| compound | refractive index, lab-measured |
|---|---|
| Ca1.995Fe0.995Al1.935Si3.055O12(OH) (at 589 nm, epidote, natural, middle principal value) | 1.773 |
| Te (n_infinity, electronic long-wavelength limit, along c) | 6.222 |